Measured properties

KH2PO4 (along c) by measurement -> refractive index 1.46
CaNd(CO3)2(OH)(H2O) (Pm, at 589 nm, calcioancylite-(Nd), greatest principal value) by measurement -> refractive index 1.761
As2S3 (amorphous, at 1150 nm, glass) by measurement -> refractive index 2.46
Fe2O3 (R-3c, at 589 nm, hematite, along c) by measurement -> refractive index 2.93
LiNbO3 (at 632.8 nm, Li-rich, Li/Nb = 0.996, vapour transport equilibrated, along c, 298 K) by measurement -> refractive index 2.189
Nd2O3 (at 589 nm) by measurement -> refractive index 2
YPO4 (at 589 nm, xenotime, greatest principal value) by measurement -> refractive index 1.816
KAlSi3O8 (at 589 nm, microcline, middle principal value) by measurement -> refractive index 1.526
Li3PO4 (Pnma, at 589 nm, orthorhombic (S1_2), least principal value) by measurement -> refractive index 1.55
AgI (at 589 nm, iodyrite, hexagonal, along c) by measurement -> refractive index 2.22
Ba0.54Sr0.46Nb2O6 (at 1064.2 nm, in the basal plane) by measurement -> refractive index 2.251
Na2Al2Si3O10(H2O)2 (at 589 nm, natrolite, middle principal value) by measurement -> refractive index 1.479
ZrSiO4 (I41/amd, at 589 nm, zircon, mean index, natural mineral) by measurement -> refractive index 1.95
Si3N4 (film, at 546 nm) by measurement -> refractive index 2
LiNbO3 (at 589.3 nm, doped with 5 mol% MgO, Li/Nb = 0.946 (congruent melt), in the basal plane) by measurement -> refractive index 2.2945
H2O (ice, visible range, relative to air) by measurement -> refractive index 1.31
LiNbO3 (at 454.5 nm, lithium-rich, in the basal plane, 293 K) by measurement -> refractive index 2.3751
ZnTe (at 1000 nm, 298 K) by measurement -> refractive index 2.79
SiO1.72N0.285 (amorphous, film) by measurement -> refractive index 1.55
NaCl (Fm-3m, at 396.8 nm, rock salt, 293 K) by measurement -> refractive index 1.5684
KCo(NH3)2(NO2)4 (at 589 nm, orthorhombic, middle principal value) by measurement -> refractive index 1.713
Nb2O5 (film, at 633 nm) by measurement -> refractive index 2.321
CuGaS2 (at 2000 nm, along c) by measurement -> refractive index 2.4991
Mg2B2O5(H2O) (at 589 nm, ascharite, greatest principal value) by measurement -> refractive index 1.65
ZnS (cubic or hexagonal not distinguished) by measurement -> refractive index 2.37
KH2PO4 (at 365.3 nm, tetragonal, along c, 298 K) by measurement -> refractive index 1.4843
(CaO)4(Al2O3)(H2O)13 (at 589 nm, β, in the basal plane) by measurement -> refractive index 1.539
SiO2 (at 1030 nm) by measurement -> refractive index 1.53
Ni2(CO3)(OH)2(H2O) (at 589 nm, otwayite, in the basal plane) by measurement -> refractive index 1.72
Be3Al2Si6O18 (at 589 nm, beryl, flux-grown synthetic emerald, Cr-doped, along c) by measurement -> refractive index 1.56
Au (at 633 nm) by measurement -> refractive index 0.18
NaAlSi2O6(H2O) (analcime, approximate mean value, natural mineral) by measurement -> refractive index 1.48